Reported measurements

When SiC (2H, low temperature) is measured, the band gap is 3.3 eV.
Researchers measured SnS2 (PbI2 type, bulk) and found that its band gap is 2.4 eV.
Researchers measured ZnTe (direct, 298 K) and found that its band gap is 2.2 eV.
Researchers measured Li2EuGeS4 (tetragonal) and found that its band gap is 2.5 eV.
When AgInTe2 is measured, the band gap is 1.0 eV.
When GaAs (at low temperatures) is measured, the band gap is 1.5 eV.
Researchers measured NaF (Fm-3m, rock salt, mostly low-temperature values) and found that its band gap is 11.5 eV.
Researchers measured Sb2S3 (orthorhombic) and found that its band gap is 1.9 eV.
When TiO2 (I41/amd, powder, anatase, commercial powder, 9 m2/g) is measured, the band gap is 3.3 eV.
When Fe2O3 (powder, γ (maghemite)) is measured, the band gap is 2.0 eV.
When BiOI (P4/nmm, matlockite (PbFCl type), indirect) is measured, the band gap is 1.9 eV.
When (AgIn)0.22Zn1.56S2 (powder, Pt-loaded photocatalyst) is measured, the band gap is 2.3 eV.